Values from experiment

When Na4Al4Si8O24(H2O)11 (gmelinite, molecular water in zeolite pores, for H2O) is measured, the activation energy of diffusion is 8.1 kcal/mol.
When Cr0.1522Fe0.8478 (polycrystal, α, paramagnetic, for Fe, 999 to 1050 K) is measured, the activation energy of diffusion is 51.5 kcal/mol.
When Al0.493Ni0.507 (polycrystal, for Co, 1323 to 1623 K) is measured, the activation energy of diffusion is 80.6 kcal/mol.
When Zr (polycrystal, β, for C, 1373 to 1873 K) is measured, the activation energy of diffusion is 34.2 kcal/mol.
When Ag0.9868Pb0.0132 (polycrystal, for Pb, 973 to 1073 K) is measured, the activation energy of diffusion is 38.5 kcal/mol.
When Pt (15 at.% Ni, for Ni) is measured, the activation energy of diffusion is 43.1 kcal/mol.
Researchers measured Al0.92Zn0.08 (polycrystal, for Al, 603 to 733 K) and found that its activation energy of diffusion is 29.3 kcal/mol.
When TiO2 (extrinsic, in air, for Ti, 1173 to 1573 K) is measured, the activation energy of diffusion is 61.4 kcal/mol.